Experiments find that LaB6 (Pm-3m, cubic D2_1) has a unit cell of a = 4.15 Å.
Experiments find that NpAl3 (Pm-3m, AuCu3 type) has a unit cell of a = 4.26 Å.